Values from experiment

In the laboratory, MnF2 (at 632 nm, in the basal plane, 300 K) shows a refractive index of 1.4706.
According to lab measurements, CaWO4 (I41/a, at 475 nm, scheelite, along c) has a refractive index of 1.9525.
According to lab measurements, MoSe2 (P63/mmc, at 590 nm, 2H) has a refractive index of 4.93.
In the laboratory, SiO2 (at 589 nm, low-temperature tridymite, least principal value) shows a refractive index of 1.469.
In the laboratory, Al2O3 (at 589 nm, corundum, least principal value) shows a refractive index of 1.762.
According to lab measurements, MgHAsO4(H2O)7 (at 589 nm, roesslerite, middle principal value) has a refractive index of 1.53.
In the laboratory, CaAl2Si2O8 (at 589 nm, anorthite, low-temperature, middle principal value) shows a refractive index of 1.5835.
In the laboratory, K2ZrSi3O9 (P63/m, at 589 nm, wadeite, along c) shows a refractive index of 1.653.